Experiments find that KCl has a Schottky defect formation energy of 2.6 eV.

Experiment gives KCl a Schottky defect formation energy of 2.6 eV.